Laboratory data

| formula | density [kg/m³], lab-measured |
|---|---|
| Sn (commercially pure) | 7300 |
| Dy2Ti2O7 (Fd-3m) | 6870 |
| SiO2 | 2651 |
| LiF (Mg,Ti-doped phosphor) | 2600 |
| Ti (commercially pure grades 1-4) | 4510 |
| SiI4 (298 K) | 4198 |
| (Fe0.76Mg0.21Ca0.03)3Al2Si3O12 (garnet) | 4160 |
| NH4NO3 (Pm-3m, G0_8 cubic, phase stable above 125.2 C) | 1550 |
| Pb3Si2O7 (R-3c) | 6840 |
| Zn (solid at melting point, 693 K) | 6835 |
| Be | 1827 |
| Zn (293 K) | 7170 |